- SrPt(CN)4(H2O)5 (monoclinic): unit cell (measured) a = 10.58 Å, b = 15.45 Å, c = 7.15 Å